Experiments find that BaMgF4 (at 1064 nm, along c) has a refractive index of 1.5.
Experiments find that BaSi2O5 (at 589 nm, greatest principal value) has a refractive index of 1.6.
Experiments find that La2O3 (film, at 550 nm) has a refractive index of 1.9.
Experiments find that Pb (film, at 1500 nm, 78 K) has a refractive index of 0.59.
Experiments find that KCl (at 61.68 nm) has a refractive index of 0.91.
Experiments find that CaH2P2O7 (at 589 nm, in the basal plane) has a refractive index of 1.6.
Experiments find that MgSiO3 (at 589 nm, enstatite (orthopyroxene), pure end member, middle principal value) has a refractive index of 1.7.
Experiment gives BaTiO3 (at 633 nm, cubic, above Curie temperature (120 C)) a refractive index of 2.4.
Experiment gives Bi4Ge3O12 a refractive index of 2.2.
Experiment gives K0.421Na0.523Ca0.056Al1.056Si2.944O8 (at 589 nm, anorthoclase, least principal value) a refractive index of 1.5.
Experiments find that Pt(NH3)2Br2 (isomer with NH3 trans to Br, middle principal value) has a refractive index of 1.9.
Experiments find that Ni(ClO4)2(H2O)6 (at 589 nm, hexagonal, along c) has a refractive index of 1.5.
Experiments find that SiC (at 488 nm, hexagonal, along c, 298 K) has a refractive index of 2.7.
Experiments find that AgGaS2 (at 490 nm, in the basal plane, 293 K) has a refractive index of 2.7.
Experiments find that CdGeAs2 (I-42d, at 10600 nm, chalcopyrite) has a refractive index of 3.5.
Experiments find that Y2O3 (film, effective index, spray-pyrolysed polycrystalline film on Si) has a refractive index of 1.9.
Experiments find that Zn2Mn4O8(H2O) (at 589 nm, hydrohetaerolite, along c) has a refractive index of 2.1.
Experiment gives Pt(NH3)2(SCN)2 (isomer with NH3 trans to NH3, least principal value) a refractive index of 1.6.
Experiments find that ZnO (P63mc, at 546 nm, zincite, along c) has a refractive index of 2.
Experiment gives ZnSe (at 580 nm, CVD material, 298 K) a refractive index of 2.6.
Experiments find that Mg3Si2O5(OH)4 (at 589 nm, chrysotile, middle principal value) has a refractive index of 1.5.
Experiments find that Zn12(UO2)Ca(CO3)3(OH)22(H2O)4 (at 589 nm, znucalite, least principal value) has a refractive index of 1.6.
Experiment gives LiNbO3 (at 3390 nm, trigonal 3m, along c) a refractive index of 2.1.
Experiments find that Mg9B2O12(H2O)8 (P-1, at 589 nm, wightmanite, greatest principal value) has a refractive index of 1.6.
Experiment gives YF3 (at 589 nm, least principal value) a refractive index of 1.5.
Experiments find that InP (at 619.9 nm) has a refractive index of 3.5.
Experiments find that Al2SiO4F2 (at 589 nm, topaz, blue topaz, least principal value) has a refractive index of 1.6.
Experiments find that ZrSiO4 (at 589 nm, zircon, mean index) has a refractive index of 1.9.
Experiment gives MgFe2(OH)2(PO4)2(H2O)8 (at 589 nm, middle principal value) a refractive index of 1.6.
Experiment gives As2S3 (amorphous, at 9724 nm) a refractive index of 2.4.
Experiment gives Na3PO4(H2O)12 (trigonal, single listed value) a refractive index of 1.4.
Experiment gives SnO2 (P42/mnm, at 589 nm, cassiterite, mean of the principal indices) a refractive index of 2.